Table 8. Band-gap energy of some solids
Material	E_g (eV)
Cs2MgSn3Se8	1.92
UPd2Sn	0